- ZnS (F-43m, sphalerite, natural, 1.20 wt% Fe): density (lab-measured) 4.03 g/cm³